Measurements on CuI (printed as n_e) yield a refractive index of 2.34. Measurements on TiO2 (amorphous, film, at 550 nm, cathodic arc deposited, 298 K) yield a refractive index of 2.57. By experiment, one obtains for BaF2 (infrared window material) a refractive index of 1.45. Measurements on Fe3(PO4)2(H2O)8 (C2/m, at 589 nm, vivianite, greatest principal value) yield a refractive index of 1.637. Measurements on KCl (at 27000 nm) yield a refractive index of 1.3128. By experiment, one obtains for CaCO3 (R-3c, at 589 nm, calcite, single value for anisotropic crystal) a refractive index of 1.601. Measurements on Na2Sn(OH)6 (at 589 nm, hexagonal, along c) yield a refractive index of 1.582. Measurements on LiSc(SO4)2(H2O)2 (at 589 nm, least principal value) yield a refractive index of 1.503. Measurements on Ag (film, at 397 nm) yield a refractive index of 0.05. Measurements on GaSb (extrapolated to infinite wavelength) yield a refractive index of 3.74. By experiment, one obtains for Au (at 10000 nm, 300 K) a refractive index of 6.7. By experiment, one obtains for MgCl2(H2O)6 (at 589 nm, bischofite, monoclinic, least principal value) a refractive index of 1.494. By experiment, one obtains for CuAl6(PO4)4(OH)8(H2O)4 (at 589 nm, turquoise, aggregate mean) a refractive index of 1.62. By experiment, one obtains for GeO2 (α-quartz type, along c) a refractive index of 1.735. By experiment, one obtains for LiNbO3 (at 500 nm, along c) a refractive index of 2.245. Measurements on Al2Si2O5(OH)4 (at 589 nm, kaolinite, mean refractive index) yield a refractive index of 1.54.